Experiment gives MgO (300 K) a bulk modulus of 162 GPa.
Experiment gives Ti3SiC2 a bulk modulus of 206 GPa.
Experiment gives ZnS (cubic, from single-crystal elastic constants, 193 K) a bulk modulus of 78.3 GPa.
Experiments find that BaS (6-coordinated) has a bulk modulus of 55.1 GPa.
Experiments find that CaMgSi2O6 (adiabatic, 298 K) has a bulk modulus of 114 GPa.
Experiments find that TeO2 (powder, paratellurite (tetragonal), isothermal) has a bulk modulus of 44.4 GPa.
Experiments find that Mg2SiO4 (β, isothermal, assessed value, 298 K) has a bulk modulus of 172.47 GPa.
Experiment gives Cr (293 K) a bulk modulus of 160.1 GPa.
Experiment gives Be (hcp) a bulk modulus of 115 GPa.
Experiment gives GdBa2Cu3O7 (powder, oxygen content 7-δ) a bulk modulus of 155 GPa.
Experiments find that Mg1.8Fe0.2SiO4 (Pnma, olivine, adiabatic, 1000 K) has a bulk modulus of 117 GPa.
Experiments find that Ba (isothermal, 298 K) has a bulk modulus of 9.462 GPa.
Experiment gives ZrH1.66 (face-centred cubic) a bulk modulus of 124 GPa.
Experiments find that ReO3 (rhombohedral) has a bulk modulus of 129 GPa.
Experiments find that Al2O3 (R-3c, corundum, adiabatic) has a bulk modulus of 253 GPa.
Experiment gives GaAs (cubic, from single-crystal elastic constants, 298 K) a bulk modulus of 75.5 GPa.
Experiments find that Mg0.9804In0.0196 (hexagonal, derived from measured stiffnesses, Voigt and Reuss averages equal, 298 K) has a bulk modulus of 35.8 GPa.
Experiments find that SiO2 (β-SiO2 (hexagonal), adiabatic, 873 K) has a bulk modulus of 56.4 GPa.
Experiments find that Pb (polycrystal, approximate, 293 K) has a bulk modulus of 45.8 GPa.
Experiments find that MnO (isothermal, from adiabatic modulus, 500 K) has a bulk modulus of 140.7 GPa.
Experiment gives CaF2 (adiabatic) a bulk modulus of 84.5 GPa.
Experiments find that GaAs (F-43m, zincblende) has a bulk modulus of 77 GPa.
Experiment gives PbF2 (Fm-3m, fluorite, mean cation polyhedral modulus, equals crystal's by symmetry) a bulk modulus of 61 GPa.
Experiment gives TlCl a bulk modulus of 23.56 GPa.